Task: give the experimental result for ZnS (F-43m, at 535 nm, zincblende, natural crystal, corrected for 0.22% FeS impurity).
Answer: refractive index 2.3983

Task: give the experimental result for NaTh(NO3)5(H2O)8.5 (at 589 nm, least principal value).
Answer: refractive index 1.483